composition	Debye temperature (measured) [K]
Al (best fit of Debye curve to heat capacity over the range, calorimetric, 19 to 773 K)	398